Measured properties

Measurements on Bi2O3 (α, first coordination sphere of two-shell fit, for Bi-O) yield a bond length of 2.18 Å.

Measurements on Se (trigonal (grey), for Se-Se) yield a bond length of 2.373 Å.

By experiment, one obtains for NH4Ag(SCN)2 (P21/c, within SCN ion, for C-N) a bond length of 1.095 Å.

Measurements on KAl3Si3O10(OH)2 (muscovite, average, for Si-O) yield a bond length of 1.6 Å.

By experiment, one obtains for Al2SiO5 (P-1, kyanite, average over second Al site, for Al-O) a bond length of 1.912 Å.

Measurements on Tl2Ba2CuO6 (I4/mmm, tetragonal Tl-2201, as-grown, non-superconducting, for Cu-O) yield a bond length of 1.929 Å.

Measurements on Dy2O3 (Mn2O3 type, for Dy-O) yield a bond length of 2.28 Å.

Measurements on Ru2Si3 (Pbcn, orthorhombic Ru2Ge3 type, shortest of several inequivalent distances, for Si-Si) yield a bond length of 2.659 Å.

By experiment, one obtains for KH3(SeO4)2 (Se-OH, O is H donor, for Se-O) a bond length of 1.685 Å.

By experiment, one obtains for Ce2Sn5 (Ce2Sn5 type, minimum Ce-Ce spacing, for Ce-Ce) a bond length of 3.45 Å.

Measurements on TaS3 (P21/m, monoclinic, Ta III-S(8), triangular base, for Ta-S) yield a bond length of 2.481 Å.

By experiment, one obtains for RbMnCl3(H2O)2 (β, mean Rb-Cl distance, for Rb-Cl) a bond length of 3.43 Å.

By experiment, one obtains for SrCO3 (Pnma, strontianite, mean of 3 distances, for C-O) a bond length of 1.285 Å.

By experiment, one obtains for KNO3 (R3m, III, metastable, quenched state, for K-O, 364 K) a bond length of 2.87 Å.

Measurements on B(OH)3 (P-1, sassolite, O2-H2 bond, H located by x-rays, for O-H) yield a bond length of 0.83 Å.

Measurements on CuS (P63/mmc, covellite, within S2 pair, for S-S) yield a bond length of 2.071 Å.

By experiment, one obtains for Na8B18Se18 (P21/c, average, for B-B, 298 K) a bond length of 1.78 Å.

By experiment, one obtains for PbVO3 (P4mm, powder, tetragonal perovskite, shortest Pb-O distance, to O2, for Pb-O) a bond length of 2.395 Å.

By experiment, one obtains for HfSe3 (P21/m, ZrSe3 type, monoclinic, shortest metal-anion distance, for Hf-Se) a bond length of 2.586 Å.

By experiment, one obtains for LaB4 (P4/mbm, UB4 type, B(2)-B(3), pair to octahedron, for B-B) a bond length of 1.775 Å.

Measurements on Tl1.17Ca0.83Ba2Cu2O6.75 (1212, apical, for Tl-O) yield a bond length of 2.01 Å.

Measurements on Ag2H2P2O7 (symmetrical hydrogen bond, second of two, for O-H) yield a bond length of 1.227 Å.

By experiment, one obtains for KHSO4 (mercallite, mean of 9 K-O, first K site, for K-O) a bond length of 2.89 Å.

By experiment, one obtains for K3H2P3O10(H2O) (acidic O-H, second of two hydrogen bonds, for O-H) a bond length of 0.91 Å.

Measurements on AsI3 (intramolecular bond in molecular crystal, for As-I) yield a bond length of 2.597 Å.

By experiment, one obtains for Ba3C60 (Pm-3n, powder, A15, for C-C) a bond length of 1.47 Å.

Measurements on Mn7(OH)8(AsO4)2 (allactite, Mn(1) site, to hydroxyl, shortest, for Mn-O) yield a bond length of 2.3 Å.

Measurements on CeO2 (CaF2 type, for Ce-O) yield a bond length of 2.34 Å.

Measurements on Ga2NiS4 (P-3m1, FeGa2S4 type, for Ni-S) yield a bond length of 2.421 Å.

Measurements on Cs2Au2Cl6 (I4/mmm, tetragonal perovskite superlattice, linearly coordinated Au site, for Au-Cl) yield a bond length of 2.3 Å.

Measurements on Ca2Sb (I4mm, shortest Ca-Sb distance, for Ca-Sb) yield a bond length of 3.14 Å.

Measurements on Cu60Zr40 (amorphous, longer of two subshells, for Cu-Zr) yield a bond length of 3.05 Å.